Experiments find that Ru (polycrystal, hexagonal, 273 K) has a resistivity of 6.67 μΩ cm.

Experiments find that La (Fm-3m, β, 833 K) has a resistivity of 98 μΩ cm.

Experiment gives Mo (1000 K) a resistivity of 23.9 μΩ cm.

Experiments find that Cr0.972Fe0.028 (approximate value, along [100], 293 K) has a resistivity of 32 μΩ cm.